Laboratory data

InN (P63mc, wurtzite, A1, 300 K) by measurement -> zone-centre TO phonon 447 cm⁻¹
MgO (from oscillator fit to reflectance, 295 K) by measurement -> zone-centre TO phonon 401 cm⁻¹
Cd0.9Zn0.1Te (main mode of mixed crystal, 293 K) by measurement -> zone-centre TO phonon 141.6 cm⁻¹
LiCl (film, 298 K) by measurement -> zone-centre TO phonon 203 cm⁻¹
FeO (Fm-3m, cubic, Fe1-xO, 298 K) by measurement -> zone-centre TO phonon 320 cm⁻¹
BaF2 by measurement -> zone-centre TO phonon 188 cm⁻¹